{"formula": "InN (P63mc, wurtzite, 300 K)", "source": "experimental", "elastic constant C12 [GPa]": 104}
{"formula": "Fe2SiO4 (300 K)", "source": "experimental", "elastic constant C12 [GPa]": 95.1}
{"formula": "Al2O3 (300 K)", "source": "experimental", "elastic constant C12 [GPa]": 162.8}
{"formula": "InAs0.91Sb0.09", "source": "experimental", "elastic constant C12 [GPa]": 40.4}